Values from experiment

According to lab measurements, MgO (adiabatic, chord to 2.07 kbar, 77.35 K) has a pressure derivative of the bulk modulus of 4.738.

In the laboratory, Ti (ω) shows a pressure derivative of the bulk modulus of 3.8.

According to lab measurements, Mg0.8Fe0.2SiO3 (bronzite, adiabatic, VRH average of single-crystal data) has a pressure derivative of the bulk modulus of 9.59.

According to lab measurements, Al has a pressure derivative of the bulk modulus of 4.6.

In the laboratory, CsCl shows a pressure derivative of the bulk modulus of 4.8.

According to lab measurements, MgO (Fm-3m, periclase, isothermal) has a pressure derivative of the bulk modulus of 4.

According to lab measurements, Ni has a pressure derivative of the bulk modulus of 5.26.

According to lab measurements, CsI (Vinet fit) has a pressure derivative of the bulk modulus of 5.45.

In the laboratory, LiCl (NaCl structure, from pressure derivatives of single-crystal elastic constants) shows a pressure derivative of the bulk modulus of 5.55.

In the laboratory, Mn3Al2Si3O12 (Ia-3d, powder, spessartine, bulk modulus fixed at 174.2 GPa) shows a pressure derivative of the bulk modulus of 7.

According to lab measurements, NbS2 has a pressure derivative of the bulk modulus of 8.6.

According to lab measurements, Al2O3 (R-3c, corundum) has a pressure derivative of the bulk modulus of 4.275.

In the laboratory, NaAlSi3O8 (P-1, low albite, 298 K) shows a pressure derivative of the bulk modulus of 6.

According to lab measurements, CsBr (CsCl structure, from pressure derivatives of single-crystal elastic constants) has a pressure derivative of the bulk modulus of 5.71.

In the laboratory, Mg2C (cubic) shows a pressure derivative of the bulk modulus of 5.1.

In the laboratory, Fe3C (Pnma, cementite, orthorhombic, from 0-73 GPa compression fit, 300 K) shows a pressure derivative of the bulk modulus of 5.2.

According to lab measurements, InN has a pressure derivative of the bulk modulus of 4.1.

In the laboratory, CaO (polycrystal, isothermal derivative of adiabatic modulus, 298 K) shows a pressure derivative of the bulk modulus of 5.23.

According to lab measurements, As has a pressure derivative of the bulk modulus of 4.3.

According to lab measurements, NaBr has a pressure derivative of the bulk modulus of 5.8.

According to lab measurements, Pu (alpha, 298 K) has a pressure derivative of the bulk modulus of 10.5.

In the laboratory, HgI2 (orthorhombic) shows a pressure derivative of the bulk modulus of 10.

In the laboratory, Ge shows a pressure derivative of the bulk modulus of 4.55.

According to lab measurements, Al2O3 (corundum, adiabatic) has a pressure derivative of the bulk modulus of 4.3.